LiNbO3 (at 632.8 nm, r22, clamped, congruent, 298 K) was studied experimentally, and its Pockels coefficient equals 3.8 pm/V. As measured, Ba(NO2)2(H2O) (at 633 nm, r51, unclamped) is found to have a Pockels coefficient of -0.41 pm/V. As measured, SiO2 (quartz, r11, unclamped, 409 to 605 nm) is found to have a Pockels coefficient of -0.47 pm/V. KNbO3 (at 633 nm, orthorhombic perovskite, r13, clamped, 295 K) was studied experimentally, and its Pockels coefficient equals 21 pm/V.